Experimental results

Experiments find that Al (99.5% pure) has a melting point of 659 °C.
Experiments find that PbI2 has a melting point of 400 °C.
Experiment gives CsICl2 (R-3m) a melting point of 230 °C.
Experiments find that TaB2 (hexagonal) has a melting point of 3100 °C.
Experiment gives MoSi2 a melting point of 2050 °C.
Experiments find that W (cubic) has a melting point of 3370 °C.
Experiment gives NbI5 (monoclinic) a melting point of 327 °C.
Experiments find that Pt (face-centered cubic) has a melting point of 1769 °C.
Experiment gives Tl3ScF6 a melting point of 686 °C.
Experiments find that ThS (in argon arc) has a melting point of 2335 °C.
Experiment gives Ag8GeS6 a melting point of 955 °C.
Experiments find that Lu2O3 (cubic) has a melting point of 2427 °C.
Experiments find that Rb2CrCl4 has a melting point of 551 °C.
Experiment gives Mn1.08Bi (quenched high temperature phase, incongruent, peritectic) a melting point of 446 °C.
Experiment gives H2SO4(H2O)4 a melting point of -27 °C.
Experiments find that HfW2 (Fd-3m, Cu2Mg type, incongruent (peritectic)) has a melting point of 2512 °C.
Experiment gives Cu(ClO4)2(H2O)6 a melting point of 82 °C.
Experiment gives GdI3 (hexagonal) a melting point of 925 °C.
Experiment gives OsOF5 a melting point of 59.8 °C.
Experiment gives Cr5B3 (tetragonal) a melting point of 1960 °C.
Experiments find that Na3SbS4(H2O)9 has a melting point of 87 °C.
Experiments find that Cr2B (tetragonal) has a melting point of 1890 °C.
Experiments find that BeO has a melting point of 2578 °C.
Experiments find that CaFe2O4 has a melting point of 1215 °C.